Experimental results

- TaC: linear thermal expansion coefficient (experimental) 6.8 10⁻⁶/K
- Zn (273 to 373 K): linear thermal expansion coefficient (experimental) 35 10⁻⁶/K
- Au0.899Pt0.101 (composition converted from wt%, 373 K): linear thermal expansion coefficient (experimental) 12 10⁻⁶/K
- Mg (P63/mmc, hcp, in the basal plane, 280 K): linear thermal expansion coefficient (experimental) 25 10⁻⁶/K